Measured properties

GaSb (F-43m, zincblende, approximate) | measured | melting point 705 °C
TiO2 (P42/mnm, rutile) | measured | melting point 1920 °C
GaBr3(NH3) | measured | melting point 124 °C
BS2 (congruent) | measured | melting point 417 °C
F2 (β) | measured | melting point -219.62 °C
ZrO2 (Fm-3m, cubic fluorite, approximate) | measured | melting point 2750 °C
Ca3Li0.275Nb1.775Ga2.95O12 (garnet, congruent, in air) | measured | melting point 1450 °C
GeO2 (approximate) | measured | melting point 1086 °C
OsO4 (white) | measured | melting point 39.5 °C
MoSi2 | measured | melting point 2020 °C
Br2 (solid) | measured | melting point -8 °C
Mo2S3 | measured | melting point 1807 °C
LiH (natural Li) | measured | melting point 688 °C
LaCl3 (hexagonal) | measured | melting point 855 °C
KBr | measured | melting point 748 °C
Ge (Fd-3m, diamond cubic) | measured | melting point 941 °C